Values from experiment

[measured] Nd0.9Eu0.1CrO3 (Cr sublattice, spin reorientation near 40 K): magnetic order = antiferromagnetic